Values from experiment

Researchers measured Al8FeMg3Si6 (P-62m, π) and found that its unit cell is a = 6.63 Å, c = 7.94 Å.
Researchers measured NbO2 (tetragonal, subcell; superstructure a is 2√2 times larger) and found that its unit cell is a = 4.837 Å.